Experimental results

- Ti (1200 K): thermal conductivity (lab-measured) 22 W/(m K)
- SiO1.38C0.32 (amorphous, polymer-derived, pyrolysed at 1100 C, 0.3% open porosity, 0.27% free carbon, 1573 K): thermal conductivity (lab-measured) 1.6 W/(m K)
- ZrC0.94 (ceramic, 4.3% porosity, 2500 K): thermal conductivity (lab-measured) 27 W/(m K)
- CsI (Pm-3m, 300 K): thermal conductivity (lab-measured) 1.1 W/(m K)